Measured properties

| compound | Schottky barrier for electrons [eV], measured |
|---|---|
| InP ((110) face, UHV-cleaved, no interlayer, with Au) | 0.5 |
| SiC ((0001) face, 4H, epitaxial monolayer graphene contact, mean of several diodes, with C) | 0.4879 |
| Si (n-type Si, with W) | 0.65 |
| Si ((100) face, n-type, with PtSi) | 0.82 |
| InP (n-type, highest reported value, with Cr, 300 K) | 0.45 |
| ZnS (vacuum-cleaved surface, with Pt, 298 K) | 1.84 |
| Si (before irradiation, at 100 kHz, with Au) | 0.86 |
| Si ((111) face, n-type, epitaxial type B, tentatively 7-fold interface, with CoSi2) | 0.4 |
| CdS (ceramic, Pt-black-loaded sinter electrode in aqueous solution pH 8.5, under hydrogen evolution, with Pt) | 0.17 |
| Ge (with W, 300 K) | 0.48 |
| Si (n-type Si, with Pd2Si) | 0.75 |
| CdS (n-type, highest reported value, with Pd, 300 K) | 0.62 |
| InP (n-type, vacuum-cleaved surface, with Au, 300 K) | 0.49 |
| GaAs ((100) face, 1e+17 carriers per cm³, n-type, Au/Pt/Ti contact, as-deposited with evaporation damage, ideality factor 1.4, with Ti) | 0.68 |
| GaAs (tungsten nitride WNx gate, commercial MESFET, 673 K) | 0.55 |
| CdTe (vacuum cleaved, with Ag, 300 K) | 0.81 |
| SiC (P63mc, (0001) face, 4H, epitaxial graphene contact grown on Si face, average of local values, with C) | 0.36 |
| Si (2.7e+15 carriers per cm³, n-type, with W) | 0.66 |
| GaN (chemically cleaned, air-exposed surface, with Ti) | 0.6 |
| ZrO2 (film, ALD film on (100) Si, with Au) | 3.5 |
| Si (n-type, approximate typical value, with Au) | 0.79 |
| GaAs ((100) face, epitaxial Al grown in situ by MBE, as-grown, with Al) | 0.78 |
| GaN (n-type, contact annealed at 500 C, with Re) | 0.82 |
| GaAs ((100) face, n-type, no interlayer, with Al) | 0.74 |
| AlAs (n-type, with Au, 300 K) | 1.2 |
| SiC (film, 4H, n-type epilayer, contact annealed near 700 K for several hours, Ir silicides formed, with Ir) | 1.45 |
| Si ((111) face, n-type Si, polycrystalline metal, UHV cleaved, influenced by cleavage steps, with Ga, 80 K) | 0.72 |
| GaAs (after 500 C 1 h vacuum anneal, thin interfacial AlAs, with Al) | 0.82 |
| Si ((100) face, n-type, with MoSi2) | 0.69 |
| KBr (evaporated Ag contact, photoelectric threshold and Fowler analysis, with Ag) | 4.3 |
| SrTiO3 ((001) face, Nb-doped n-type substrate, epitaxial SrVO3 film, with SrVO3) | 0.9 |
| SiC (P63mc, 4H, n-type, unannealed contact, with Ni) | 1.62 |